Experimental results

By experiment, one obtains for W (Im-3m, bcc, 298 K) a Poisson's ratio of 0.3.
By experiment, one obtains for C (Fd-3m, diamond, CVD diamond) a Poisson's ratio of 0.069.